Values from experiment

formula & method & formation enthalpy [kcal/mol] \\
\hline
Ca3SiO5 (298 K) & experiment & -688 \\
YbSn3 (Pm-3m, AuCu3 type) & experiment & -42 \\
Pb3O4 (291 K) & experiment & -172 \\
Mg5Al2Si3O10(OH)8 (7-Å clinochlore, 298 K) & experiment & -2110 \\